Values from experiment

Experiment gives TlGaTe2 (I4/mcm, TlSe type) a thermal conductivity of 0.5 W/(m K).
Experiments find that S (amorphous, 200 K) has a thermal conductivity of 0.185 W/(m K).
Experiment gives Pb (99.998%, 100 K) a thermal conductivity of 36 W/(m K).
Experiment gives LaCrO3 (1000 K) a thermal conductivity of 2.11 W/(m K).